Values from experiment

In the laboratory, GaSb (F-43m, zincblende) shows a bulk modulus of 56 GPa.

In the laboratory, MnO (Fm-3m, powder, manganosite, isothermal) shows a bulk modulus of 162 GPa.

According to lab measurements, Ag (572.5 K) has a bulk modulus of 90.6 GPa.

According to lab measurements, NaNO3 (nitratine, adiabatic, 298 K) has a bulk modulus of 28.2 GPa.

In the laboratory, Co2SiO4 (Fd-3m, γ (spinel), K' fixed at 4.0, 298 K) shows a bulk modulus of 219 GPa.

In the laboratory, Al2O3 (R-3c, corundum (α), ruby, 0.05 mol% Cr3+, to 50 GPa, 300 K) shows a bulk modulus of 253 GPa.

According to lab measurements, Ni3Al (from single-crystal elastic moduli) has a bulk modulus of 179 GPa.

In the laboratory, La1.4Sr0.6CuO4 (powder) shows a bulk modulus of 165 GPa.

According to lab measurements, Dy (hcp) has a bulk modulus of 43.3 GPa.

According to lab measurements, BN (P63mc, wurtzite) has a bulk modulus of 390 GPa.

In the laboratory, NaCl (Fm-3m, isothermal, zero pressure) shows a bulk modulus of 23.2 GPa.

In the laboratory, Li2S shows a bulk modulus of 52 GPa.

In the laboratory, Mg3.33Al1.34Si3.33O12 (majorite-pyrope garnet, adiabatic, 298 K) shows a bulk modulus of 170 GPa.

In the laboratory, Fe3C (Pnma, cementite, orthorhombic, from 0-30 GPa compression fit, 300 K) shows a bulk modulus of 174 GPa.

In the laboratory, Fe6N2 (ε) shows a bulk modulus of 172 GPa.

According to lab measurements, Ca0.98Na0.02Al1.98Si2.02O8 (P-1, plagioclase P-1, isothermal, K' fixed at 4) has a bulk modulus of 83.7 GPa.

In the laboratory, Yb4Bi3 (I-43d, polycrystal, anti-Th3P4 type, Murnaghan fit, 0-100 kbar, 298 K) shows a bulk modulus of 32 GPa.

According to lab measurements, Co(OH)2 has a bulk modulus of 73.3 GPa.

In the laboratory, CaGeO3 (perovskite, isotropic aggregate) shows a bulk modulus of 198 GPa.

According to lab measurements, Mn3Al2Si3O12 (Ia-3d, spessartite, garnet, adiabatic, 95 mol% spessartite, 298 K) has a bulk modulus of 178.8 GPa.

According to lab measurements, TaSb2 (monoclinic, third-order Birch-Murnaghan fit) has a bulk modulus of 131.2 GPa.

According to lab measurements, Rh has a bulk modulus of 276 GPa.

In the laboratory, Ba3B6O12 shows a bulk modulus of 60.6 GPa.

In the laboratory, BaFe1.95Cr0.05As2 (collapsed tetragonal, high-pressure phase, extrapolated to zero pressure, 298 K) shows a bulk modulus of 117.3 GPa.